Values from experiment

In the laboratory, Dy (orthorhombic, 76 K) shows a unit cell of a = 3.583 Å, c = 5.673 Å.
In the laboratory, ZnCr2S4 (Fd-3m, kalininite) shows a unit cell of a = 9.974 Å.
According to lab measurements, Sr1.4La0.4Ba0.2FeMoO6 (Fm-3m, polycrystal, cubic double perovskite) has a unit cell of a = 7.915 Å.
In the laboratory, Yb (β, bcc, above 792 C) shows a unit cell of a = 4.44 Å.